Measured properties

C (diamond, 298 K) by measurement -> thermal conductivity 2723 W/(m K)